[experimental] Mo (293 to 473 K): linear thermal expansion coefficient = 5.2 10⁻⁶/K
[experimental] Zn (along c, 80 K): linear thermal expansion coefficient = 64.1 10⁻⁶/K
[experimental] NaI (Fm-3m, rocksalt, 100 K): linear thermal expansion coefficient = 34 10⁻⁶/K
[experimental] Fe (523 K): linear thermal expansion coefficient = 15 10⁻⁶/K
[experimental] Pu (293 K): linear thermal expansion coefficient = 48.4 10⁻⁶/K
[experimental] TiO1.15 (powder, cubic, quenched from 1000 C, vacancy-containing, 293 to 333 K): linear thermal expansion coefficient = 6.7 10⁻⁶/K
[experimental] SiC (F-43m, β, 298 to 1473 K): linear thermal expansion coefficient = 5.94 10⁻⁶/K
[experimental] GaAs (F-43m, zincblende, 598 K): linear thermal expansion coefficient = 6.8 10⁻⁶/K
[experimental] RbBr (Fm-3m, NaCl structure, 300 K): linear thermal expansion coefficient = 39 10⁻⁶/K
[experimental] Ti5Si3 (443 to 1343 K): linear thermal expansion coefficient = 11 10⁻⁶/K
[experimental] Ni (99.98% pure, 273 to 373 K): linear thermal expansion coefficient = 13.3 10⁻⁶/K
[experimental] KBr (Fm-3m, NaCl structure, 300 K): linear thermal expansion coefficient = 36.8 10⁻⁶/K
[experimental] ZnSe (CVD material): linear thermal expansion coefficient = 8 10⁻⁶/K
[experimental] Cu (polycrystal, tough pitch, 99.94% Cu, 0.04% O, 293 to 573 K): linear thermal expansion coefficient = 17.6 10⁻⁶/K
[experimental] HgI2 (α (red, tetragonal), along a): linear thermal expansion coefficient = 11 10⁻⁶/K
[experimental] TiO2 (P42/mnm, ceramic, rutile): linear thermal expansion coefficient = 7 10⁻⁶/K
[experimental] KGd(WO4)2 (C2/c, along p (optical indicatrix axis)): linear thermal expansion coefficient = 2.4 10⁻⁶/K
[experimental] BN (polycrystal, hexagonal, pyrolytic BN, textured, along c): linear thermal expansion coefficient = 20 10⁻⁶/K
[experimental] Al (99.5% purity (1350 aluminum), 293 to 373 K): linear thermal expansion coefficient = 23.6 10⁻⁶/K
[experimental] NaF: linear thermal expansion coefficient = 33.5 10⁻⁶/K
[experimental] LiI (293 K): linear thermal expansion coefficient = 59.4 10⁻⁶/K
[experimental] Si3N4 (ceramic, bearing ball material): linear thermal expansion coefficient = 3.2 10⁻⁶/K
[experimental] Nd0.07Y0.93Ca4O(BO3)3 (along Z, 298 to 572.5 K): linear thermal expansion coefficient = 5.9 10⁻⁶/K
[experimental] Bi2Sr2CaCu2O8 (along a, 293 K): linear thermal expansion coefficient = 8.5 10⁻⁶/K
[experimental] Si (used for cooling from high-temperature anneal to room temperature): linear thermal expansion coefficient = 3.6 10⁻⁶/K
[experimental] Au: linear thermal expansion coefficient = 14.04 10⁻⁶/K
[experimental] TaC (ceramic): linear thermal expansion coefficient = 6.66 10⁻⁶/K
[experimental] Cu2GeS3 (diamond type): linear thermal expansion coefficient = 7.2 10⁻⁶/K
[experimental] MgF2 (polycrystal, Irtran 1, 298 to 573 K): linear thermal expansion coefficient = 11 10⁻⁶/K
[experimental] ZnO (P63mc, wurtzite, in the basal plane, 300 K): linear thermal expansion coefficient = 4.31 10⁻⁶/K
[experimental] MnFe2O4 (298 to 1073 K): linear thermal expansion coefficient = 12.5 10⁻⁶/K
[experimental] In (tetragonal, in the basal plane, 200 K): linear thermal expansion coefficient = 39.5 10⁻⁶/K